Reported measurements

Al (99.996% purity, annealed, 293 K) by measurement -> resistivity 2.67 μΩ cm
WSi2 (film, silicide film formed at 950 C) by measurement -> resistivity 70 μΩ cm